Measured properties

In the laboratory, KAlSi3O8 (orthoclase, Or94 composition, for K) shows an activation energy of diffusion of 68 kcal/mol.
In the laboratory, W2C (from permeation, around 2000 K, for C, 2000 K) shows an activation energy of diffusion of 108 kcal/mol.
According to lab measurements, ZnO (for Zn, 1183 to 1443 K) has an activation energy of diffusion of 74 kcal/mol.
According to lab measurements, NaAlSi3O8 (albite, Ab97-99 composition, for O, 623 to 1073 K) has an activation energy of diffusion of 21.3 kcal/mol.
According to lab measurements, Be (for Ag, along c, 923 to 1173 K) has an activation energy of diffusion of 39.3 kcal/mol.
In the laboratory, Cr0.382Ni0.618 (fcc, for Cr, 1164 to 1625 K) shows an activation energy of diffusion of 58.6 kcal/mol.
In the laboratory, C (graphite, for C, 2423 to 2620 K) shows an activation energy of diffusion of 163 kcal/mol.
In the laboratory, Zr0.85Ca0.15O1.85 (for O, 953 to 1173 K) shows an activation energy of diffusion of 29.8 kcal/mol.
In the laboratory, Na (Im-3m, bcc, low-temperature term of two-exponential fit, for Na) shows an activation energy of diffusion of 8.4 kcal/mol.
In the laboratory, V (bcc, low-temperature term of two-exponential fit, for V) shows an activation energy of diffusion of 73.8 kcal/mol.
In the laboratory, Pu0.4Zr0.6 (εβ, intrinsic diffusion in a concentration gradient, for Pu, 973 to 1173 K) shows an activation energy of diffusion of 27 kcal/mol.
In the laboratory, Cu (for Sn) shows an activation energy of diffusion of 45 kcal/mol.
In the laboratory, Sn (β, for Sn, in the basal plane) shows an activation energy of diffusion of 25.9 kcal/mol.
In the laboratory, MgO (for O, 1573 to 2023 K) shows an activation energy of diffusion of 62.4 kcal/mol.
In the laboratory, Fe (Im-3m, α, bcc, for Fe) shows an activation energy of diffusion of 67.2 kcal/mol.
According to lab measurements, NaCl (low temperature, extrinsic region, for Na) has an activation energy of diffusion of 17.7 kcal/mol.